{"formula": "Fe0.33Co0.33Ni0.33F2 (P42/mnm, rutile)", "source": "measured", "unit cell": "a = 4.68 Å, c = 3.17 Å"}
{"formula": "TiS2 (trigonal C6, 298 K)", "source": "measured", "unit cell": "a = 3.41 Å, c = 5.69 Å"}